Laboratory data

Experiment gives ZnO (6e+16 carriers per cm³, undoped, n-type, typical, Hall, 298 K) an electron mobility of 200 cm²/(V s).
Experiments find that ZnSiP2 (I-42d, chalcopyrite) has an electron mobility of 100 cm²/(V s).
Experiment gives InP (film, 3.7e+14 carriers per cm³, n-type, compensation Na/Nd 0.62, 77 K) an electron mobility of 76000 cm²/(V s).
Experiment gives Ge (purest material available, drift, 300 K) an electron mobility of 3900 cm²/(V s).
Experiments find that CdS (n-type) has an electron mobility of 440 cm²/(V s).
Experiments find that InP (film, 8e+14 carriers per cm³, nominally undoped, atmospheric pressure MOCVD, Hall, 77 K) has an electron mobility of 90000 cm²/(V s).
Experiments find that Si (high-purity, lightly doped, 300 K) has an electron mobility of 1360 cm²/(V s).
Experiment gives Hg0.4Cd0.6Te (298 K) an electron mobility of 1550 cm²/(V s).